{"formula": "BeO (P63mc, bromellite)", "source": "experimental", "bulk modulus [GPa]": 240}
{"formula": "Mg3.33Al1.34Si3.33O12 (majorite-pyrope garnet, adiabatic, 298 K)", "source": "experimental", "bulk modulus [GPa]": 170}
{"formula": "SiO2 (quartz, isothermal, zero pressure)", "source": "experimental", "bulk modulus [GPa]": 37}
{"formula": "Ce (Fm-3m, γ (face-centered cubic), 300 K)", "source": "experimental", "bulk modulus [GPa]": 20}
{"formula": "Mg0.95Fe0.05SiO3 (Pnma, bridgmanite, isothermal, K0' = 4)", "source": "experimental", "bulk modulus [GPa]": 255}
{"formula": "W", "source": "experimental", "bulk modulus [GPa]": 320}
{"formula": "Ni67Al25Co8", "source": "experimental", "bulk modulus [GPa]": 189}
{"formula": "Zr (extrapolated to 0 K, 0 K)", "source": "experimental", "bulk modulus [GPa]": 97}
{"formula": "CsCl (Pm-3m, CsCl type)", "source": "experimental", "bulk modulus [GPa]": 18}
{"formula": "MgSiO3 (ilmenite, 300 K)", "source": "experimental", "bulk modulus [GPa]": 212}
{"formula": "Cu (polycrystal, annealed, commercial purity)", "source": "experimental", "bulk modulus [GPa]": 138}
{"formula": "BeO (density 2.84 g/cm3, not fully dense)", "source": "experimental", "bulk modulus [GPa]": 185}
{"formula": "InSe (Fm-3m, powder, rock-salt, high-pressure phase, extrapolated to zero pressure)", "source": "experimental", "bulk modulus [GPa]": 51}
{"formula": "Si (from single-crystal elastic constants, 298 K)", "source": "experimental", "bulk modulus [GPa]": 100}
{"formula": "KCl (extrapolated to 0 K, 0 K)", "source": "experimental", "bulk modulus [GPa]": 20}
{"formula": "CeRh2 (approximate value)", "source": "experimental", "bulk modulus [GPa]": 70}
{"formula": "MgO (Birch-Murnaghan fit, 300 K)", "source": "experimental", "bulk modulus [GPa]": 160}
{"formula": "NaF", "source": "experimental", "bulk modulus [GPa]": 51}
{"formula": "Al (pure, soft)", "source": "experimental", "bulk modulus [GPa]": 75}
{"formula": "AgCl", "source": "experimental", "bulk modulus [GPa]": 44}
{"formula": "Zn (P63/mmc, hcp)", "source": "experimental", "bulk modulus [GPa]": 59}
{"formula": "Cu (approximate)", "source": "experimental", "bulk modulus [GPa]": 140}
{"formula": "Y3Al5O12 (ceramic)", "source": "experimental", "bulk modulus [GPa]": 178}
{"formula": "NbO2F", "source": "experimental", "bulk modulus [GPa]": 25}
{"formula": "Al2O3 (R-3c, corundum, adiabatic)", "source": "experimental", "bulk modulus [GPa]": 251}
{"formula": "C60 (orthorhombic polymer)", "source": "experimental", "bulk modulus [GPa]": 24}
{"formula": "Nd", "source": "experimental", "bulk modulus [GPa]": 32}
{"formula": "CrTe", "source": "experimental", "bulk modulus [GPa]": 45}
{"formula": "Ti2GeC (MAX 211)", "source": "experimental", "bulk modulus [GPa]": 211}
{"formula": "Nd (α, 298 K)", "source": "experimental", "bulk modulus [GPa]": 32}
{"formula": "RbCl (6-coordinate)", "source": "experimental", "bulk modulus [GPa]": 17}
{"formula": "Sn", "source": "experimental", "bulk modulus [GPa]": 54}